Values from experiment

UO2 (ceramic, corrected to zero porosity, 1273 K) was studied experimentally, and its thermal conductivity equals 3.41 W/(m K).

TiN (cubic, 293 K) was studied experimentally, and its thermal conductivity equals 19.26 W/(m K).